Fe (chemical diffusion from pure Sn, for Sn, 1273 K) | lab-measured | diffusion coefficient 2e-09 cm²/s
Ag0.966Cd0.034 (partial (intrinsic) coefficient in concentration gradient, for Ag, 1179.5 K) | lab-measured | diffusion coefficient 1.85e-09 cm²/s
Fe (chemical diffusion from pure Sn, for Sn, 1373 K) | lab-measured | diffusion coefficient 7.6e-09 cm²/s
Fe (Fm-3m, γ, partial diffusion coefficient, for Ti, 1573 K) | lab-measured | diffusion coefficient 6.8e-10 cm²/s
CoFe2O4 (spinel, self-diffusion, for Fe, 1453 K) | lab-measured | diffusion coefficient 2.1e-11 cm²/s
Ag (for Cd, 1000 K) | lab-measured | diffusion coefficient 4.1e-10 cm²/s
Fe (Fm-3m, γ, dilute solid solution, for Co, 1373 K) | lab-measured | diffusion coefficient 3.4e-12 cm²/s
Ti (for H, 303 K) | lab-measured | diffusion coefficient 6.1e-12 cm²/s
Fe (γ, for H, 1273 K) | lab-measured | diffusion coefficient 0.00019 cm²/s
Cu0.951Sn0.049 (polycrystal, for Sn, 1089 K) | lab-measured | diffusion coefficient 2.6e-09 cm²/s
C0.46Si1.97Fe97.57 (fcc, ternary interdiffusion, main coefficient, Fe as solvent, solvent-fixed frame, for C, 1323 K) | lab-measured | diffusion coefficient 4.8e-07 cm²/s
Cu0.775Zn0.225 (α, partial (intrinsic) coefficient from interdiffusion with markers, for Zn, 1128 K) | lab-measured | diffusion coefficient 1.23e-08 cm²/s
Pb (starting concentration 3 at% In, for In, 593 K) | lab-measured | diffusion coefficient 3.5e-10 cm²/s
La0.6Sr0.4Co0.2Fe0.8O3 (perovskite, self-diffusion, oxygen-deficient O3-delta, for O, 873 K) | lab-measured | diffusion coefficient 1.7e-10 cm²/s
Co (for Co, 1323 K) | lab-measured | diffusion coefficient 3.22e-12 cm²/s
SiO2 (amorphous, vitreous silica, for Na, 1273 K) | lab-measured | diffusion coefficient 7.9e-06 cm²/s
CoCrFeMn0.5Ni (fcc, for Ni, 1323 K) | lab-measured | diffusion coefficient 5.74e-12 cm²/s
Pr1.9Ni0.75Cu0.25O4 (K2NiF4 type, tracer diffusion, 0.2 bar O2, oxygen-excess, for O, 973 K) | lab-measured | diffusion coefficient 2e-06 cm²/s
KBr (excess potassium diffusing as colour centres, for K, 923 K) | lab-measured | diffusion coefficient 0.00052 cm²/s
Ca5(PO4)3F (fluorapatite, diffusing as phosphate ions, for P, along c, 1700 K) | lab-measured | diffusion coefficient 1.2e-12 cm²/s
Si (for Au, 1373 K) | lab-measured | diffusion coefficient 1e-06 cm²/s
LiF (from MgF2 film, annealed in air, for Mg, 1073 K) | lab-measured | diffusion coefficient 4e-10 cm²/s
GaAs (for Be, 1073 K) | lab-measured | diffusion coefficient 1e-15 cm²/s
CoO (chemical diffusion coefficient, undoped, pO2 0.21 atm, for Co, 1573 K) | lab-measured | diffusion coefficient 8.66e-06 cm²/s